{"formula": "CoSiO3", "source": "measured", "magnetic order": "antiferromagnetic"}